## V (calorimetric)
Experimental results
Debye temperature: 395 K

## KCl (elastic)
Experimental results
Debye temperature: 246 K

## Li (Debye fit to heat capacity where Cv is about half the Dulong-Petit value, calorimetric)
Experimental results
Debye temperature: 400 K

## W (powder, from temperature factor B, measured at 300 and 78 K, diffraction)
Experimental results
Debye temperature: 325 K

## As (Debye fit to heat capacity where Cv is about half the Dulong-Petit value, calorimetric)
Experimental results
Debye temperature: 285 K

## InN (298 K)
Experimental results
Debye temperature: 660 K

## Na (calorimetric, 50 to 240 K)
Experimental results
Debye temperature: 172 K

## H2 (solid, para-hydrogen, from specific heat at T near half the Debye temperature, calorimetric)
Experimental results
Debye temperature: 115 K